Ta (bcc) by measurement -> Young's modulus 184.56 GPa
Au (Fm-3m, fcc) by measurement -> Young's modulus 77.5 GPa
Ni (along [111]) by measurement -> Young's modulus 303 GPa
Au (annealed) by measurement -> Young's modulus 79 GPa